Measured properties

## Na (Im-3m, bcc)
Experimental results
elastic constant C12: 6.3 GPa

## Ge
Experimental results
elastic constant C12: 48 GPa

## Fe0.95O (cubic, 298 K)
Experimental results
elastic constant C12: 121 GPa

## H2O (P63/mmc, ice Ih, isothermal, corrected from adiabatic data, 257 K)
Experimental results
elastic constant C12: 6.8 GPa

## Ta (adiabatic, 298 K)
Experimental results
elastic constant C12: 157 GPa

## NaCl (293 K)
Experimental results
elastic constant C12: 13 GPa

## MgO
Experimental results
elastic constant C12: 96 GPa

## SiO2 (amorphous, fused silica, 298 K)
Experimental results
elastic constant C12: 16 GPa

## PbS (galena, 298 K)
Experimental results
elastic constant C12: 29 GPa

## CdTe (77 K)
Experimental results
elastic constant C12: 38 GPa

## Ru (P63/mmc, hcp, 300 K)
Experimental results
elastic constant C12: 188 GPa

## SiC (6H, mixed polytype specimen, predominantly 6H, 298 K)
Experimental results
elastic constant C12: 92 GPa